Measured properties

composition	electron mass (lab-measured) [m_e]
InSb (zone centre)	0.013
GaSb (cubic)	0.042
CdS (apparent polaron cyclotron mass, H perpendicular to c, photon energy 0.289 meV, 1.3 K)	0.162
CuI (from emission band temperature shift)	0.3